Ni2Si (Ni2Si type) | experimental | unit cell a = 7.07 Å, b = 5 Å, c = 3.73 Å
SrCsFe4As4 (P4/mmm, 1144) | experimental | unit cell a = 3.91 Å, c = 13.729 Å
Pt3Zn4.4Cd0.6 (P31m, powder, Th3Pt5 type) | experimental | unit cell a = 7.05 Å, c = 2.792 Å
Yb (293 K) | experimental | unit cell a = 5.49 Å
Nb3Ge (Pm-3n, A15, unirradiated, as-deposited, some site disorder) | experimental | unit cell a = 5.142 Å
K2GaAs2 (monoclinic) | experimental | unit cell a = 10.476 Å, b = 14.393 Å, c = 8.884 Å
ZrI4 (monoclinic) | experimental | unit cell a = 8.356 Å, b = 8.326 Å, c = 17.926 Å
YBa2Cu3O7 (orthorhombic 123 structure, oxygen content 7-δ) | experimental | unit cell a = 3.827 Å, b = 3.877 Å, c = 11.708 Å
ZnSb (orthorhombic) | experimental | unit cell a = 6.218 Å, b = 7.741 Å, c = 8.115 Å
PbFe3(PO4)2(OH)5(H2O) (R-3m, kintoreite) | experimental | unit cell a = 7.331 Å, c = 16.885 Å
(NH4)2CdFe(NO2)6 (J2_1 or related cubic structure) | experimental | unit cell a = 10.3 Å
BiOI (tetragonal) | experimental | unit cell a = 4.018 Å, c = 9.168 Å
CoGe1.431Se1.385 (cubic) | experimental | unit cell a = 8.301 Å
TlNO3 (Pm-3m, CsCl type, high-temperature form, above 150 C) | experimental | unit cell a = 4.31 Å
Ca6(Al(OH)6)2(SO4)3(H2O)26 (ettringite, natural mineral) | experimental | unit cell a = 11.23 Å, c = 21.44 Å
Ba0.835Mg0.67Al10.33O17 (β''-Al2O3) | experimental | unit cell a = 5.619 Å, c = 34.084 Å
BiF3 (orthorhombic, YF3 type) | experimental | unit cell a = 6.561 Å, b = 7.015 Å, c = 4.841 Å
Sm2Fe17H5.2 | experimental | unit cell a = 8.745 Å, c = 12.68 Å
NiAs2 (pararammelsbergite) | experimental | unit cell a = 5.75 Å, b = 5.82 Å, c = 11.428 Å
Ca2B6O11(H2O)7 (meyerhofferite) | experimental | unit cell a = 6.61 Å, b = 8.35 Å, c = 6.49 Å
CaCuSi4O10 (P4/ncc, cuprorivaite, synthetic) | experimental | unit cell a = 7.3 Å, c = 15.12 Å
CeRh3 (Pm-3m, Cu3Au type) | experimental | unit cell a = 4.023 Å
Bi2.25Nd0.75Ti1.5W0.5O9 (powder, orthorhombic Aurivillius m=2) | experimental | unit cell a = 5.398 Å, b = 5.388 Å, c = 24.839 Å
Al2S3 | experimental | unit cell a = 6.423 Å, c = 17.83 Å
Na2CO3 (powder, 93 K) | experimental | unit cell a = 8.868 Å, b = 5.22 Å, c = 5.971 Å
InN (P63mc, wurtzite) | experimental | unit cell a = 3.537 Å, c = 5.703 Å
Al7Cu16Lu6 (Fm-3m, powder, Mn23Th6 type) | experimental | unit cell a = 12.198 Å
Ce2Zr2O7 (Fd-3m, powder, pyrochlore) | experimental | unit cell a = 10.701 Å
LaHg4 (cubic, similar to D8_1-3) | experimental | unit cell a = 10.97 Å
CoPt (disordered, 298 K) | experimental | unit cell a = 3.751 Å
FeAsO4(H2O)2 (scorodite) | experimental | unit cell b = 8.96 Å
KNbO3 (P4mm, phase II, tetragonal, 543 K) | experimental | unit cell a = 3.997 Å, c = 4.063 Å